Measurements on Na3Pb2(SO4)3Cl (P63/m, caracolite, from X-ray cell) yield a density of 4.5 g/cm³.